[experimental] Be (amorphous, film): superconducting temperature = 8 K
[experimental] Li2Pt1.5Pd1.5B: superconducting temperature = 3.9 K
[experimental] K3C60: superconducting temperature = 19.2 K
[experimental] PrRu4Sb12 (polycrystal, filled skutterudite, flux-grown, RRR = 25): superconducting temperature = 1.04 K